Measured properties

C60 (fcc polymerised (pC60), pressure-polymerised at 5 GPa, 573-673 K, measured after recovery to ambient, 298 K) by measurement -> unit cell a = 13.6 Å
Ag2MnSnS4 (orthorhombic) by measurement -> unit cell b = 6.94 Å